Measured properties

Experiments find that Te (mean of literature values, surface cleanliness less certain) has a work function of 4.73 eV.
Experiment gives Ag (outgassed surface, 873 K) a work function of 4.56 eV.
Experiments find that ThO2 (effective work function, 1300 K) has a work function of 3.06 eV.
Experiment gives Re (P63/mmc, hexagonal close packed) a work function of 4.66 eV.
Experiments find that TiO2 (effective thermionic work function at T, 2000 K) has a work function of 3.7 eV.
Experiments find that W ((111) face, Richardson value, A = 52 A/cm2/K2) has a work function of 4.38 eV.
Experiment gives W ((119) face) a work function of 4.56 eV.
Experiments find that W ((100) face, bcc, mean of 10 values) has a work function of 4.61 eV.